In the laboratory, Cd (hcp, 273 to 373 K) shows a linear thermal expansion coefficient of 31 10⁻⁶/K.
According to lab measurements, BeO (ceramic, substrate ceramic) has a linear thermal expansion coefficient of 7.5 10⁻⁶/K.
In the laboratory, Al2O3 (polycrystal, 273 to 600 K) shows a linear thermal expansion coefficient of 6.9 10⁻⁶/K.
In the laboratory, Ni (99.87% pure, 273 to 373 K) shows a linear thermal expansion coefficient of 13 10⁻⁶/K.
In the laboratory, Yb (300 K) shows a linear thermal expansion coefficient of 25 10⁻⁶/K.
According to lab measurements, TiO2 (P42/mnm, rutile, mean, within about 25-1000 C) has a linear thermal expansion coefficient of 9.1 10⁻⁶/K.
In the laboratory, Cr (approximate value, 298 K) shows a linear thermal expansion coefficient of 7 10⁻⁶/K.
In the laboratory, Al (293 to 473 K) shows a linear thermal expansion coefficient of 25 10⁻⁶/K.
In the laboratory, ThSiO4 (α, tetragonal, along a, 873 K) shows a linear thermal expansion coefficient of 3.8 10⁻⁶/K.
In the laboratory, Al (99.2% Al, 303 to 333 K) shows a linear thermal expansion coefficient of 24 10⁻⁶/K.
In the laboratory, Y3Al5O12 shows a linear thermal expansion coefficient of 7 10⁻⁶/K.
In the laboratory, Y3Al5O12 (doped with 1 at.% Nd, 298 K) shows a linear thermal expansion coefficient of 7 10⁻⁶/K.
According to lab measurements, LiAlSiO4 (β-eucryptite, listed at 1200 °C, unclear if mean from room temperature) has a linear thermal expansion coefficient of -9 10⁻⁶/K.
According to lab measurements, CaCO3 (R-3c, calcite, along c, 273 to 353 K) has a linear thermal expansion coefficient of 26 10⁻⁶/K.
According to lab measurements, CaO (900 K) has a linear thermal expansion coefficient of 14 10⁻⁶/K.
According to lab measurements, Ba3Gd3Co2Fe2Ni2O18 (double perovskite, oxygen-deficient (O6-delta), low-temperature range, 373 to 623 K) has a linear thermal expansion coefficient of 15 10⁻⁶/K.
According to lab measurements, Mg2SiO4 (wadsleyite, along b, 293 to 1073 K) has a linear thermal expansion coefficient of 6.6 10⁻⁶/K.
According to lab measurements, CaHfO3 (283 to 1573 K) has a linear thermal expansion coefficient of 7 10⁻⁶/K.
In the laboratory, I (polycrystal, 273 to 373 K) shows a linear thermal expansion coefficient of 87 10⁻⁶/K.
According to lab measurements, Ba (Im-3m, W type (bcc)) has a linear thermal expansion coefficient of 21 10⁻⁶/K.
In the laboratory, ZnTe (F-43m, sphalerite, 75 K) shows a linear thermal expansion coefficient of 2.9 10⁻⁶/K.
According to lab measurements, GaN (hexagonal, along a) has a linear thermal expansion coefficient of 5.6 10⁻⁶/K.
In the laboratory, UO2 (Fm-3m, fluorite, 300 to 673 K) shows a linear thermal expansion coefficient of 9.2 10⁻⁶/K.
In the laboratory, BeO (ceramic, 313 to 673 K) shows a linear thermal expansion coefficient of 7.4 10⁻⁶/K.
In the laboratory, SiO2 (amorphous, film, thermal oxide) shows a linear thermal expansion coefficient of 0.35 10⁻⁶/K.
According to lab measurements, In (face-centred tetragonal, 293 to 373 K) has a linear thermal expansion coefficient of 33 10⁻⁶/K.
According to lab measurements, SiO2 (polycrystal, tridymite, 293 to 873 K) has a linear thermal expansion coefficient of 14 10⁻⁶/K.
According to lab measurements, Rb (298 K) has a linear thermal expansion coefficient of 90 10⁻⁶/K.
According to lab measurements, C (graphite, 100 K) has a linear thermal expansion coefficient of 4.9 10⁻⁶/K.
According to lab measurements, Al2O3 (ceramic, from 97% Al2O3 powder, 293 to 1273 K) has a linear thermal expansion coefficient of 8.1 10⁻⁶/K.
According to lab measurements, Mo3Al (approximate) has a linear thermal expansion coefficient of 8 10⁻⁶/K.
In the laboratory, BeO (ceramic, 98% beryllia ceramic) shows a linear thermal expansion coefficient of 6.1 10⁻⁶/K.